Experimental results

Rb (Im-3m, bcc) | measured | heat of fusion 2.198 kJ/mol
H2SeO4 (orthorhombic) | measured | heat of fusion 14.4 kJ/mol
CaCl2 (orthorhombic) | measured | heat of fusion 28.37 kJ/mol
Co | measured | heat of fusion 15.4 kJ/mol